Reported measurements

- K2SO4: Young's modulus (experimental) 44.1 GPa
- Li3.75Si (lithiated from crystalline Si): Young's modulus (experimental) 12 GPa
- Si3B3N5C7 (amorphous, polymer-derived, bulk density 1.93 g/cm3): Young's modulus (experimental) 123 GPa
- Th0.977Ca0.023O1.977 (ceramic, ThO2 + 0.5 wt% CaO, sintered, 373 K): Young's modulus (experimental) 236.5 GPa
- ThO2 (298 K): Young's modulus (experimental) 238 GPa
- Si3N4 (hexagonal, whisker, tensile modulus): Young's modulus (experimental) 380 GPa
- Bi (rhombohedral): Young's modulus (experimental) 34.1 GPa
- SiC (298 K): Young's modulus (experimental) 414 GPa